MgSiO3 (ilmenite, isotropic average from elastic moduli, 298 K) by measurement -> longitudinal speed of sound 10.1 km/s
Fe1.89Mg0.87Ca0.24Al2Si3O12 (Ia-3d, polycrystal, garnet, Hill average from single-crystal data) by measurement -> longitudinal speed of sound 8.17 km/s
Al2O3 (ceramic, 99.99% Al2O3, 1.5 um grains) by measurement -> longitudinal speed of sound 10.9 km/s
Na0.84Ca0.16Al1.16Si2.84O8 (plagioclase, along [011]) by measurement -> longitudinal speed of sound 6.45 km/s
LiAlSi2O6 (spodumene, average over directions, extrapolated from high pressure to atmospheric, natural crystal) by measurement -> longitudinal speed of sound 9.2 km/s
K (along [100], 190 K) by measurement -> longitudinal speed of sound 2.24 km/s
Ag by measurement -> longitudinal speed of sound 3.7 km/s
Al2O3 (R-3c, ceramic, corundum) by measurement -> longitudinal speed of sound 10.52 km/s
SiC (293 K) by measurement -> longitudinal speed of sound 13 km/s
CaGeO3 (polycrystal, wollastonite structure) by measurement -> longitudinal speed of sound 6.01 km/s
NaCl (cubic, along [100], 298 K) by measurement -> longitudinal speed of sound 4.79 km/s
CsCdF3 (Pm-3m, perovskite (cubic), Hill average from single-crystal constants, 298 K) by measurement -> longitudinal speed of sound 4.226 km/s
TiO2 (along [100]) by measurement -> longitudinal speed of sound 8.03 km/s
SiO2 (P42/mnm, stishovite, 300 K) by measurement -> longitudinal speed of sound 11.92 km/s
Pr (298 K) by measurement -> longitudinal speed of sound 2.66 km/s
Ca3Fe2(SiO4)3 (Ia-3d, andradite (garnet)) by measurement -> longitudinal speed of sound 8.51 km/s